Measured properties

By experiment, one obtains for CaF2 (Fm-3m, fluorite, along [100]) a Young's modulus of 141 GPa. By experiment, one obtains for MgAl2O4 (Fd-3m, ceramic, spinel) a Young's modulus of 280 GPa. Measurements on Si3N4 (ceramic, Berkovich unloading, Poisson's ratio assumed 0.17, 298 K) yield a Young's modulus of 348 GPa. Measurements on Al (fcc, maximum over crystal directions) yield a Young's modulus of 76 GPa.